Values from experiment

Experiment gives Nb3SiTe6 (orthorhombic, calculated from X-ray cell) a density of 6.991 g/cm³.
Experiments find that MoSi2 (ceramic, porosity 0 to 5%) has a density of 6.2 g/cm³.
Experiment gives RbI (Fm-3m, rock-salt) a density of 3.56 g/cm³.
Experiments find that Ca5Si2O7(CO3)2 (tilleyite, X-ray density) has a density of 2.867 g/cm³.
Experiment gives PrB6 (cubic) a density of 4.851 g/cm³.
Experiments find that HgS (black) has a density of 7.67 g/cm³.
Experiment gives ThS2 (Pnma, powder, PbCl2 type) a density of 7.36 g/cm³.
Experiments find that As (grey, 298 K) has a density of 5.72 g/cm³.
Experiments find that Pb24Mg9(Si9AlO28)(SiO4)(BO3)(CO3)10(OH)14O4 (P-1, roymillerite, calculated from X-ray cell) has a density of 5.973 g/cm³.
Experiment gives Cu2CdSnTe4 (I-42m, stannite, 300 K) a density of 6.127 g/cm³.
Experiment gives Sm3S2Cl(SiS4) (hexagonal, calculated from X-ray cell) a density of 4.796 g/cm³.
Experiment gives K0.5Na0.5NbO3 (ceramic, hot-pressed, dense ceramic) a density of 4.46 g/cm³.
Experiment gives V2O5 (given as relative density) a density of 3.4 g/cm³.
Experiment gives Ta (polycrystal, machined from rod) a density of 16.67 g/cm³.
Experiments find that PuSi2 (β, pycnometric) has a density of 9.18 g/cm³.
Experiment gives ZnO2 (cubic, X-ray density, Z = 4) a density of 5.6 g/cm³.
Experiment gives Al2SO4(OH)4(H2O)7 (aluminite, specific gravity of mineral) a density of 1.66 g/cm³.
Experiments find that Ir (given as specific gravity) has a density of 22.4 g/cm³.
Experiments find that FeAl2O4 (hercynite spinel) has a density of 4.258 g/cm³.
Experiment gives FeCO3 (siderite, specific gravity) a density of 3.9 g/cm³.
Experiment gives B2H6 (90 K) a density of 0.577 g/cm³.
Experiment gives NiO (Fm-3m, NaCl type) a density of 6.8 g/cm³.
Experiment gives Na2Mg(SO4)2(H2O)4 (bloedite) a density of 2.2 g/cm³.
Experiment gives Ca3Mn(SO4)2(OH)6(H2O)3 (P-62c, despujolsite, X-ray density from cell) a density of 2.54 g/cm³.